Laboratory data

composition, source, density [g/cm³]
Pb26Ag10Cu24Cl62(OH)48(H2O)3 (boleite), measured, 5
NaBePO4 (beryllonite), measured, 2.8
"PbS (Fm-3m, NaCl type, X-ray density from lattice constant)", measured, 7.6
Na2B4O7(H2O)10 (85 K), measured, 1.7
"FeCO3 (R-3c, siderite, given as specific gravity)", measured, 3.9
"Mg (polycrystal, 293 K)", measured, 1.7
"Al2SiO5 (P-1, kyanite, from X-ray cell)", measured, 3.7
Tl (β), measured, 12
RbTiOPO4 (KTP type), measured, 3.6
"NbO2 (tetragonal, theoretical density)", measured, 5.9
"Sn (approximate, 298 K)", measured, 7.3
"As2S3 (orpiment, specific gravity, pure mineral)", measured, 3.5
"BaTi5O11 (monoclinic, calculated from crystal data)", measured, 4.6
"MnCl2 (R-3m, C19)", measured, 3
"Mg3Si4O10(OH)2 (C2/c, talc, 2M1, 298 K)", measured, 2.8
"CoO (cubic, 298 K)", measured, 6.4